In the laboratory, C (heat of sublimation) shows a cohesive energy of 7.42 eV per atom.
According to lab measurements, Ho (0 K) has a cohesive energy of 3 eV per atom.
According to lab measurements, AgInSe2 (heat of atomization) has a cohesive energy of 3.122 eV per atom.
According to lab measurements, Sn (α, 0 K) has a cohesive energy of 3.14 eV per atom.
According to lab measurements, InP (F-43m, zincblende) has a cohesive energy of 3.3 eV per atom.
In the laboratory, I (0 K) shows a cohesive energy of 1.19 eV per atom.
According to lab measurements, NaCl has a cohesive energy of 3.34 eV per atom.
According to lab measurements, Li has a cohesive energy of 1.66 eV per atom.